Reported measurements

- Ag2S (α-orthorhombic, 298 K): formation enthalpy (experimental) -33 kJ/mol
- Sb2Te3 (298 K): formation enthalpy (experimental) -56 kJ/mol
- Ga2O3 (298 K): formation enthalpy (experimental) -1090 kJ/mol
- AuSn2 (ε, orthorhombic): formation enthalpy (experimental) -42 kJ/mol
- PbO: formation enthalpy (experimental) -221 kJ/mol
- ZrO2 (P21/c, baddeleyite, 298.15 K): formation enthalpy (experimental) -1100 kJ/mol
- TlS (298 K): formation enthalpy (experimental) -53 kJ/mol
- VO1.24 (298 K): formation enthalpy (experimental) -524 kJ/mol
- VO (298 K): formation enthalpy (experimental) -418 kJ/mol
- XeO3 (solid): formation enthalpy (experimental) 399 kJ/mol
- FeMoO4 (298 K): formation enthalpy (experimental) -1070 kJ/mol
- Sm2O3 (cubic, 298 K): formation enthalpy (experimental) -1810 kJ/mol